| compound | thermal conductivity [W/(m K)], experimental |
|---|---|
| Si3N4 (ceramic, hot-pressed 1900 °C, 4 wt% MgO additive, 298 K) | 26 |
| H2O (ice, 269 K) | 2 |
| Al (99% purity, 293 K) | 220 |
| MgO (ceramic, sintered, 373 K) | 38 |
| Mg (hexagonal, 298 K) | 156 |
| AlN (ceramic, typical technical grade) | 165 |
| SiC (ceramic, commercial sintered ceramic, density 3.1 g/cm3, 298 K) | 110 |
| Ho (polycrystal, 80 K) | 15 |
| MgO (ceramic, 3-7% porosity, 1273 K) | 6.7 |
| ZrSiO4 (zircon, 0% porosity, 673 K) | 5 |
| Ni (fcc, 773 K) | 62 |
| Cu (pure, 300 K) | 394 |